Researchers measured RbCoF3 (for Co, 298 K) and found that its effective paramagnetic moment is 4.18 μB.
When VBr2 (CdI2 type, for V) is measured, the effective paramagnetic moment is 4.07 μB.
Researchers measured LaAlO3 (perovskite, dilute V on Al site, extrapolated to zero V content, for V) and found that its effective paramagnetic moment is 2.8 μB.
When Cr(NH3)6I3 (for Cr) is measured, the effective paramagnetic moment is 3.6 μB.
Researchers measured NpN (Curie-Weiss fit with temperature-independent term, for Np) and found that its effective paramagnetic moment is 2.13 μB.
Researchers measured MnAs0.9P0.1 (P63/mmc, NiAs type, high-spin state, above structural transition, for Mn) and found that its effective paramagnetic moment is 4.87 μB.
When K3MoCl6 (approximate, common value for three compounds, for Mo) is measured, the effective paramagnetic moment is 3.7 μB.
When Co3O4 (Fd-3m, spinel, per Co2+ ion, for Co) is measured, the effective paramagnetic moment is 4.2 μB.